Reported measurements

When Na2MoO4 (after dehydration of the dihydrate) is measured, the melting point is 687 °C.

When KSr2I5 (monoclinic, Eu-doped) is measured, the melting point is 471 °C.

Researchers measured K2Cr2O7 and found that its melting point is 400 °C.

When LiNd(SO4)2 (incongruent) is measured, the melting point is 710 °C.

When KSnCl3 is measured, the melting point is 225 °C.

Researchers measured Co(NO)2I and found that its melting point is 131 °C.

When N2H4(H3PO4) is measured, the melting point is 82 °C.

Researchers measured Cs2PdCl4 (congruent) and found that its melting point is 486 °C.

When RbSr2Cl5 is measured, the melting point is 634 °C.

When Na2BeCl4 (incongruent) is measured, the melting point is 320 °C.

Researchers measured FeBe2 (P63/mmc, MgZn2 type (C14)) and found that its melting point is 1480 °C.

Researchers measured Mo3B2 (incongruent) and found that its melting point is 2240 °C.

Researchers measured CuI (α) and found that its melting point is 600 °C.

When SnS (maximum melting point, under 25 mm Hg S2) is measured, the melting point is 881.5 °C.

Researchers measured P5N5Cl10 (pentamer) and found that its melting point is 41 °C.

When TaIr3 is measured, the melting point is 2500 °C.